When SiC (F-43m, β) is measured, the bulk modulus is 220 GPa. Researchers measured Na and found that its bulk modulus is 7.19 GPa. Researchers measured W and found that its bulk modulus is 312 GPa. Researchers measured Fe (Fm-3m, fcc, zero-pressure term of linear pressure fit) and found that its bulk modulus is 127 GPa.